Values from experiment

| formula | quadrupole splitting [mm/s], measured |
|---|---|
| Fe2O3 (maghemite, for Fe, 300 K) | 0.1 |
| CaLaBaCu2.88Fe0.12O7 (P4/mmm, doublet A, Fe at Cu(1) chain site, fourfold oxygen coordination, for Fe, 298 K) | 1.72 |
| Fe3Zn10 (I-43m, Γ, site A, approximate, for Fe, 298 K) | 0.16 |
| Gd2Fe14B (8j1 site, for Fe, 298 K) | 0.07 |
| CaFe3Si2O8(OH) (ilvaite, Fe2+-Fe3+ electron exchange at A sites, for Fe, 295 K) | 1.7 |
| Fe3(PO4)2(OH)2(H2O)8 (ferrolaueite, Fe3+, 10% area, natural mineral, for Fe, 298 K) | 0.32 |
| Li0.5Mg0.2Cr1.25Fe1.117O4 (ceramic, spinel, octahedral B site, magnetic sextet, for Fe, 77 K) | 0.03 |
| (Ca0.98Na0.03)(Mg0.68Al0.16Fe0.10Ti0.04)(Si1.77Al0.23)O6 (C2/c, powder, diopside, Fe2+, average of distribution, for Fe, 470 K) | 1.62 |
| CsNiCl3 (Fe2+ impurity, 4% Fe, for Fe, 298 K) | 1.44 |
| FeGa2O4 (Fd-3m, spinel, outer doublet; grey-green, 24 h in vacuum at 1000 °C, for Fe, 300 K) | 2.9 |
| SnF4(IF5)2 (for Sn) | 1.08 |
| Ce3Fe25.0Cr4.0 (Fe site group 5 of 5, for Fe, 4.2 K) | 0.03 |
| SnF4(BrF5)2 (for Sn) | 1.15 |
| Fe3(PO4)2(OH)2 (barbosalite, Fe3+, 17% area, natural sample 2, for Fe, 298 K) | 1.53 |
| SnO (tetragonal, for Sn) | 1.45 |
| Fe0.928O (powder, wüstite, Fe3+ tetrahedral-site doublet, ball-milled powder, for Fe) | 0.57 |
| FeTiO3 (ilmenite, octahedral Fe2+, for Fe, 298 K) | 0.7 |
| FeOOH (feroxyhite (δ'-FeOOH), paramagnetic doublet, poorly crystalline, for Fe, 298 K) | 0.69 |
| TeF4 (for Te, 82 K) | 7 |
| FeSn2 (for Sn, 300 K) | 0.84 |
| (NH4)2SnCl2Br2(H2O) (for Sn, 80 K) | 0.7 |
| Na0.26Ca0.74Al1.74Si2.26O8 (plagioclase, trace Fe2+ at Ca sites, natural sample, for Fe, 77 K) | 2.78 |
| FeZnF5(H2O)7 (for Fe, 80 K) | 0.52 |
| FeCO3 (R-3c, powder, siderite, natural mineral in iron ore, for Fe, 80 K) | 2.015 |
| MnGeO3 (R-3, ilmenite, Fe2+ dopant in host, for Fe, 4.2 K) | 2.04 |
| SmCo2Fe2B (2c site, for Fe, 298 K) | 1.155 |
| Na0.26Ca0.74Al1.74Si2.26O8 (plagioclase, trace Fe2+, sample heated at 1000 C, for Fe, 295 K) | 2.12 |
| Ca0.5La0.5FeO2.744 (powder, perovskite, Fe3+ without hyperfine field, for Fe) | 0.63 |
| CaLaBaCu2.94Fe0.06O7 (P4/mmm, doublet A, Fe at Cu(1) chain site, fourfold oxygen coordination, for Fe, 298 K) | 1.71 |
| Mg0.44Fe0.20Ca0.36SiO3 (augite, Fe2+ at M2 site, heated at 675 C, for Fe, 77 K) | 2.04 |
| Fe2O3 (α, magnetically split, for Fe, 296 K) | 0.42 |
| FeAsS (arsenopyrite, for Fe, 300 K) | 1.05 |